Experiments find that (NH4)2Co(SO4)2(H2O)6 (average of principal values, for Co, 85 K) has an effective paramagnetic moment of 4.52 μB.
Experiments find that ErAl (for Er) has an effective paramagnetic moment of 10.05 μB.
Experiments find that VCl3 (for V, 293 K) has an effective paramagnetic moment of 2.74 μB.
Experiment gives TbB6 (for Tb) an effective paramagnetic moment of 9.43 μB.
Experiment gives GdCu4Al (P6/mmm, CaCu5 type, for Gd) an effective paramagnetic moment of 8.18 μB.
Experiments find that Ni2MnSb (Fm-3m, L2_1, per formula unit, one Mn, for Mn) has an effective paramagnetic moment of 4.06 μB.
Experiments find that Tm (Curie-Weiss fit above 55 K, for Tm) has an effective paramagnetic moment of 7.61 μB.
Experiments find that Bi1.44Mn1.28Nb1.28O7 (Fd-3m, pyrochlore, for Mn) has an effective paramagnetic moment of 4.94 μB.
Experiment gives RbMoF7 (for Mo, 298 K) an effective paramagnetic moment of 0.2 μB.
Experiments find that Fe(NH3)6Cl2 (for Fe) has an effective paramagnetic moment of 5.5 μB.
Experiments find that KOsF6 (approximate, Curie law, for Os) has an effective paramagnetic moment of 3.3 μB.
Experiments find that GdAs (Fm-3m, NaCl type, for Gd) has an effective paramagnetic moment of 8.2 μB.
Experiments find that Cs2CuCl4 (for Cu, 300 K) has an effective paramagnetic moment of 2 μB.
Experiment gives Cs2ReCl6 (value at 300 K, for Re, 300 K) an effective paramagnetic moment of 3.35 μB.
Experiment gives Ni (for Ni, 1198 to 1473 K) an effective paramagnetic moment of 1.78 μB.
Experiments find that MoF5 (for Mo, 298 K) has an effective paramagnetic moment of 1 μB.
Experiment gives Ba4Ir3O10 (monoclinic, for Ir, along c, 100 to 350 K) an effective paramagnetic moment of 0.4 μB.
Experiment gives Fe0.05NbSe2 (powder, 2H, for Fe) an effective paramagnetic moment of 3.2 μB.
Experiment gives CoRh2O4 (Fd-3m, spinel, quenched from 1273 K, for Co) an effective paramagnetic moment of 4.55 μB.
Experiments find that Na2TbO3 (R-3m, α-NaFeO2 type, for Tb) has an effective paramagnetic moment of 7.8 μB.
Experiments find that Fe0.67Co0.33Si has an effective paramagnetic moment of 1.39 μB.
Experiments find that PrB6 (for Pr) has an effective paramagnetic moment of 3.6 μB.
Experiments find that VO1.02 (Fm-3m, NaCl structure, Curie term after subtracting constant susceptibility, for V) has an effective paramagnetic moment of 0.65 μB.
Experiments find that CrOCl3 (for Cr) has an effective paramagnetic moment of 1.8 μB.
Experiment gives DyFe2Al10 (Curie behaviour above 50 K, for Dy) an effective paramagnetic moment of 10.6 μB.
Experiments find that VF4 (Curie-Weiss paramagnet, for V, 298 K) has an effective paramagnetic moment of 2.17 μB.
Experiment gives Co2.5Al0.5O4 (spinel, for Co) an effective paramagnetic moment of 4.1 μB.
Experiments find that GdRhSi (Pnma, TiNiSi type, for Gd) has an effective paramagnetic moment of 7.95 μB.
Experiments find that Cs3CoCl5 (corrected for diamagnetism and TIP, Curie-Weiss, for Co, 195.1 K) has an effective paramagnetic moment of 4.54 μB.
Experiment gives Bi1.647Fe1.157Nb1.118O7 (Fd-3m, pyrochlore, Curie-Weiss behaviour above 150 K, for Fe) an effective paramagnetic moment of 5.23 μB.
Experiments find that Nd2(SO4)3 (for Nd, 300 to 673 K) has an effective paramagnetic moment of 3.47 μB.
Experiments find that Ni (bulk, well above Curie temperature, for Ni) has an effective paramagnetic moment of 1.73 μB.